C (diamond, p-type semiconducting diamond, approximate value, acceptor density 2e16 cm-3, Hall, 300 K) was studied experimentally, and its hole mobility equals 0.1 m²/(V s).
As measured, Bi2Te3 (carrier concentration from 77 K Hall data, in the basal plane, Hall, 293 K) is found to have a hole mobility of 0.051 m²/(V s).
As measured, Si (diamond cubic, maximum value, 300 K) is found to have a hole mobility of 0.047 m²/(V s).
As measured, PbSe (300 K) is found to have a hole mobility of 0.1 m²/(V s).
SiC (3C, 300 K) was studied experimentally, and its hole mobility equals 0.004 m²/(V s).